Reported measurements

Experiment gives TiO2 a thermal conductivity of 8.8 W/(m K).
Experiment gives Fe (800 K) a thermal conductivity of 43 W/(m K).
Experiments find that Ag (500 K) has a thermal conductivity of 413 W/(m K).
Experiments find that Yb0.21Fe0.35Co3.65Sb12.4 (Im-3, 3.2e+20 carriers per cm³, filled skutterudite, n-type, total, 300 K) has a thermal conductivity of 2.7 W/(m K).
Experiment gives Mo (nominal value, reference material for 400-2150 K) a thermal conductivity of 138 W/(m K).
Experiments find that Ba (Im-3m, bcc, 298 K) has a thermal conductivity of 18 W/(m K).
Experiments find that Al2O3 (ceramic, 99+ wt% commercial sintered alumina, specific density 3.87, 323 K) has a thermal conductivity of 26 W/(m K).
Experiments find that CsPbBr3 (orthorhombic, 298 K) has a thermal conductivity of 0.46 W/(m K).